Values from experiment

| compound | bulk modulus [GPa], experimental |
|---|---|
| Nd (adiabatic, 293 K) | 32 |
| MgO (isothermal) | 160 |
| Ni | 176 |
| Co (298 K) | 191 |
| Ba(N3)2 | 42 |
| Gd (adiabatic, 298 K) | 38 |
| CaF2 (cubic, 298 K) | 83 |
| TlBr (Pm-3m, CsCl type, isothermal, converted from adiabatic value, 300 K) | 21 |
| BaF2 (isothermal, 298 K) | 57 |
| Tc | 281 |
| Mg (hexagonal) | 35 |
| Nb (from measured single-crystal elastic constants, 80 K) | 174 |
| La2SrAl2O7 | 137 |
| BaTiO3 (polycrystal, tetragonal, 293 K) | 177 |
| CdSe | 53 |
| SiO2 (quartz, isothermal) | 38 |
| MgO(Al2O3)3.5 (spinel, adiabatic, 298 K) | 203 |
| BeO (P63mc, wurtzite) | 220 |
| MgO (Fm-3m, periclase, isothermal, 298 K) | 160 |
| Sn (tetragonal, 298 K) | 58 |
| NaI | 16 |
| Th3P4 | 126 |
| Mg2SiO4 (wadsleyite, isothermal) | 171 |
| ZrC | 223 |